## Ta (anode relative to oxide-coated cathode)
Experimental results
work function: 4.4 eV

## InP (F-43m, zincblende, 300 K)
Experimental results
work function: 4.7 eV

## W (1150 to 2200 K)
Experimental results
work function: 4.52 eV

## W ((111) face)
Experimental results
work function: 4.35 eV

## BaS
Experimental results
work function: 2.6 eV

## C (graphite, highly oriented pyrolytic graphite)
Experimental results
work function: 4.65 eV

## GaAs ((110) face, n-type)
Experimental results
work function: 4.71 eV

## Ni (film, as evaporated, unsintered)
Experimental results
work function: 5.03 eV

## Ti (approximate)
Experimental results
work function: 4.33 eV

## Fe
Experimental results
work function: 4.5 eV

## Cr (approximate mid-value of reported values)
Experimental results
work function: 4.5 eV

## Sc (P63/mmc, hcp)
Experimental results
work function: 3.5 eV

## TiSi2
Experimental results
work function: 4.5 eV

## Ir (Fm-3m, (001) face, fcc)
Experimental results
work function: 5.67 eV

## Zr (polycrystal, from Richardson plot)
Experimental results
work function: 4.12 eV

## TaSi2 (approximate, effective thermionic, 1180 to 1600 K)
Experimental results
work function: 4.71 eV

## Sb
Experimental results
work function: 4.63 eV

## ZnO (film, bare layer without interlayer)
Experimental results
work function: 4.4 eV

## Rb
Experimental results
work function: 2.1 eV

## Fe (β, Richardson plot value, 1040 to 1180 K)
Experimental results
work function: 4.48 eV

## YB6 (thermionic)
Experimental results
work function: 2.52 eV

## MoO3 (film, polycrystalline)
Experimental results
work function: 6.82 eV

## Si (lowest value over a doping series)
Experimental results
work function: 4.76 eV

## SrO
Experimental results
work function: 2.03 eV

## ScB2 (Richardson value, stabilized emission)
Experimental results
work function: 2.8 eV

## Cu3Ge (film, ε1, orthorhombic, epitaxial on c-plane sapphire, average, calibrated against HOPG)
Experimental results
work function: 4.47 eV

## ZrC (film, coating on metal, extrapolated to 0 K from linear high-temperature fit)
Experimental results
work function: 3.24 eV

## Cu (clean surface)
Experimental results
work function: 4.48 eV

## W ((123) face)
Experimental results
work function: 4.52 eV

## Fe
Experimental results
work function: 4.62 eV

## Fe (W0 in W = W0 + alpha T, extrapolated to 0 K)
Experimental results
work function: 4.5 eV

## ZnO ((10-10) face, cleaved at 300 K)
Experimental results
work function: 4.64 eV